formula	monoclinic angle β (experimental) [°]
(NH4)2Ce(NO3)6 (monoclinic, P21/n setting)	91.34
Dy3(BO3)2F3 (293 K)	97.3
Mg5(SiO4)2F2 (chondrodite)	109.03
Li4MnSn2Se7 (monoclinic, 100 K)	93.43
TlHgAsS3 (christite)	96.71
ZrO2 (powder, monoclinic)	99.18
CdYb4Se7 (monoclinic)	105
Cu2P2O7 (α)	109.62